[experimental] CdCr2O4 (Fd-3m, spinel): magnetic order = antiferromagnetic
[experimental] Cs2Mn(V(CN)6): magnetic order = ferrimagnetic
[experimental] Bi0.5Ba0.25Pb0.25Fe0.5Mn0.25Ti0.25O3 (ceramic, double perovskite): magnetic order = ferrimagnetic
[experimental] NaOsO3 (perovskite): magnetic order = antiferromagnetic
[experimental] K2CoF4 (K2NiF4 type): magnetic order = antiferromagnetic
[experimental] LiHoF4: magnetic order = ferromagnetic
[experimental] Cu2FeSnS4 (I-42m, stannite, synthetic): magnetic order = antiferromagnetic
[experimental] La2CuO4 (Cmce, orthorhombic, sensitive to oxygen stoichiometry): magnetic order = antiferromagnetic
[experimental] MnO2 (bc tetragonal): magnetic order = antiferromagnetic
[experimental] Ni53Mn23.5Ga23.5 (polycrystal, 7M martensite, melt-spun ribbon annealed at 1073 K): magnetic order = ferromagnetic
[experimental] BaMnO3 (4H): magnetic order = antiferromagnetic
[experimental] CuMnAs: magnetic order = antiferromagnetic
[experimental] La2NiMnO6 (double perovskite, rock salt B-site order): magnetic order = ferromagnetic
[experimental] FeNi3 (both atomically ordered and disordered states): magnetic order = ferromagnetic
[experimental] DyCu3Fe4O12 (perovskite): magnetic order = ferrimagnetic
[experimental] (Fe0.93Mo0.07)80B10C10 (amorphous): magnetic order = ferromagnetic
[experimental] Pr2Fe14B (along [001]): magnetic order = ferromagnetic
[experimental] Fe2O3 (α (haematite), weakly ferromagnetic on other side of Morin transition at 258.5 K): magnetic order = antiferromagnetic
[experimental] NdCrO3 (no net moment below 35 K, canted above): magnetic order = antiferromagnetic
[experimental] EuNiO3 (orthorhombic): magnetic order = antiferromagnetic
[experimental] Pt0.4Mn0.6: magnetic order = antiferromagnetic
[experimental] ZnMnF6 (LiSbF6 type (Pd2F6 type), cation-ordered): magnetic order = ferromagnetic
[experimental] Yb2O2S: magnetic order = antiferromagnetic
[experimental] La0.45Sr0.55MnO3 (film, tetragonal perovskite, A-type, strained epitaxial film on SrTiO3 (001)): magnetic order = antiferromagnetic